Table 6. Bandgap of some solids
Material	Eg (eV)
CuLa3GeSe7	2.0
palladium monohydride (PdH)	0